Laboratory data

As measured, RuSe2 (298 K) is found to have an optical gap of 1.0 eV.
Fe2O3 (crystalline phase) was studied experimentally, and its optical gap equals 1.9 eV.
As measured, Gd2.7Lu0.3Al5O12 (Ia-3d, garnet, UV/vis absorption) is found to have an optical gap of 5.97 eV.
CdTe (film, cubic, as-deposited, 200 ppm I in bath, optical absorption, 298 K) was studied experimentally, and its optical gap equals 1.56 eV.
As measured, Sn1.15S (Pnma, film, herzenbergite, direct Tauc plot, made at 250 C, optical absorption) is found to have an optical gap of 1.75 eV.
As measured, Fe18Ti22O71 (film, Fe-Ti mixed oxide) is found to have an optical gap of 2.6 eV.
As measured, B (R-3m, polycrystal, beta-rhombohedral, optical absorption) is found to have an optical gap of 1.5 eV.
TiO2 (I41/amd, film, anatase, sputtered at 0.65 mTorr O2, annealed 500 C, nanocrystalline, not fully dense, UV-Vis transmittance and reflectance) was studied experimentally, and its optical gap equals 3.31 eV.
As measured, ZnO (film, direct, sol-gel c-axis textured film, Tauc plot) is found to have an optical gap of 3.25 eV.
As measured, La0.8Ca0.2Cr0.87Co0.1Fe0.03O3 (direct, UV-vis absorption) is found to have an optical gap of 2.4 eV.
As measured, Si0.9H0.1 (amorphous, film, undoped a-Si:H, about 10% hydrogen, constant background absorption subtracted, Tauc plot) is found to have an optical gap of 1.64 eV.
ZnO (P63mc, film, wurtzite, sol-gel, solution 1, preheated 250 C, annealed 500 C, optical transmittance) was studied experimentally, and its optical gap equals 3.33 eV.
SnS (film, polycrystalline evaporated film, S-deficient, Sn:S 1:0.84, diffuse reflectance UV-Vis) was studied experimentally, and its optical gap equals 1.35 eV.
TiO2 (film, solution-deposited film 79.7 nm thick, direct transition assumed, Tauc extrapolation) was studied experimentally, and its optical gap equals 3.7 eV.
Bi2O3 (film, approximate, direct-gap Tauc plot, plasma-sprayed coating on wood, UV-vis Tauc plot, 298 K) was studied experimentally, and its optical gap equals 2.3 eV.
IrAs2 (powder, arsenopyrite, approximate, diffuse reflectance, 298 K) was studied experimentally, and its optical gap equals 1.0 eV.
GaAs (absorption edge of solar cell absorber, 298 K) was studied experimentally, and its optical gap equals 1.42 eV.
As measured, SnS (Pnma, film, orthorhombic, direct transition, SILAR film, slightly S-rich, Tauc plot) is found to have an optical gap of 1.7 eV.
As measured, SbSeBr (light polarised E perpendicular to c, in the basal plane) is found to have an optical gap of 1.92 eV.
As measured, K2Fe4O7 (powder, hexagonal, from absorption edge at 858 nm, UV-visible diffuse reflectance) is found to have an optical gap of 1.44 eV.
As measured, KP15 (amorphous, film, substrate temperature below 510 K, optical transmission) is found to have an optical gap of 1.9 eV.
HfO2 (film, monoclinic) was studied experimentally, and its optical gap equals 5.6 eV.
As measured, Cr(OH)3 (film, passive film on Cr, photocurrent spectroscopy) is found to have an optical gap of 2.4 eV.
As measured, CdS (film, 15 at% Mo-doped, SILAR-grown) is found to have an optical gap of 2.48 eV.